Reported measurements

Task: give the experimental result for NaCa3(UO2)(CO3)3(SO4)F(H2O)10 (at 589 nm, schroeckingerite, least principal value).
Answer: refractive index 1.495